Ba(Mg0.3333Ta0.6667)O3 (1473 K) | experimental | thermal conductivity 2.5 W/(m K)
Nb | experimental | thermal conductivity 52.25 W/(m K)
Yb (fcc, 293 K) | experimental | thermal conductivity 33 W/(m K)
Ge (1e+14 carriers per cm³, Cu-doped, 373 K) | experimental | thermal conductivity 50 W/(m K)
Al2O3 (ceramic, 1773 K) | experimental | thermal conductivity 6 W/(m K)
U3Si2 (P4/mbm, D5a type) | experimental | thermal conductivity 14.6 W/(m K)
TbB6 (ceramic, lattice part, Wiedemann-Franz electronic part subtracted, hot-pressed sample, 298 K) | experimental | thermal conductivity 2.5 W/(m K)
BaB2O4 (beta, along c, 298 K) | experimental | thermal conductivity 1.6 W/(m K)
Al2O3 (ceramic, 373 K) | experimental | thermal conductivity 30.3 W/(m K)
Ti (commercially pure, at 60% of melting temperature) | experimental | thermal conductivity 23 W/(m K)
C (graphite, in the basal plane) | experimental | thermal conductivity 1740 W/(m K)
CaSO4(H2O)2 (gypsum) | experimental | thermal conductivity 1.1 W/(m K)
Y2O3 (298 K) | experimental | thermal conductivity 13.4 W/(m K)
CrSi2 (lattice part, p-type, 300 K) | experimental | thermal conductivity 6.8 W/(m K)
SiO2 (amorphous, 1223 K) | experimental | thermal conductivity 2.68 W/(m K)
Yb2Sn2O7 (573 K) | experimental | thermal conductivity 2.7 W/(m K)
Sr1.1(Zr0.9Yb0.05Gd0.05)O3.05 (film, plasma-sprayed coating, annealed 360 h at 1600 C, 1273 K) | experimental | thermal conductivity 2.83 W/(m K)
AlN (ceramic, pressureless sintered, purity above 99.8%, 300 K) | experimental | thermal conductivity 260 W/(m K)
Bi2Se3 (2.1e+19 carriers per cm³, total, n-type, in the basal plane, 300 K) | experimental | thermal conductivity 3.1 W/(m K)
SiC (298 K) | experimental | thermal conductivity 83.6 W/(m K)
Te (in the basal plane, 573.2 K) | experimental | thermal conductivity 1.5 W/(m K)
Al6Si2O13 (ceramic, mullite) | experimental | thermal conductivity 4.9 W/(m K)
Al2O3 (R-3c, sapphire, along a, 422 K) | experimental | thermal conductivity 22.3 W/(m K)
Si0.7Ge0.3 (diamond, lattice part, approximate, 300 K) | experimental | thermal conductivity 10 W/(m K)
S (amorphous, contains a little crystalline sulfur, 273 K) | experimental | thermal conductivity 0.199 W/(m K)
AlN | experimental | thermal conductivity 290 W/(m K)
PuO2 (unirradiated, 1033 K) | experimental | thermal conductivity 2.72 W/(m K)
TiO2 (polycrystal, listed density 4157 kg/m3, 400 K) | experimental | thermal conductivity 7.01 W/(m K)
MgAl2O4 (ceramic, spinel, 3-10% porosity, 373 K) | experimental | thermal conductivity 13.8 W/(m K)
V (Im-3m, bcc, 293 K) | experimental | thermal conductivity 30.98 W/(m K)
Ta (973 K) | experimental | thermal conductivity 60 W/(m K)
ZnS (Cr-doped laser crystal, 298 K) | experimental | thermal conductivity 27 W/(m K)